| composition | Debye temperature [K], experimental |
|---|---|
| KBr (from low-temperature T^3 heat capacity, calorimetric) | 173 |
| YbB6 (effective value for Yb site, 4.2 K) | 171 |
| Cr2AlC (211 MAX phase, elastic) | 644 |
| Fe2SiO4 (γ (spinel), mean from high-temperature heat capacity, 350-700 K, calorimetric, 350 to 700 K) | 781 |
| Sn (diamond structure, approximate, rounded value) | 260 |
| Zn (elastic, 0 K) | 324 |
| Zn (hexagonal) | 310 |
| Re (from low-temperature heat capacity, calorimetric) | 430 |
| Li2Pd3B (P4332, cubic, low-temperature fit, normal state at 7 T, calorimetric) | 221 |
| Ta (fitted to heat capacity near half the Dulong-Petit value, calorimetric) | 225 |
| CoO (Fm-3m, rock salt, elastic, 300 K) | 524 |
| Ni | 385 |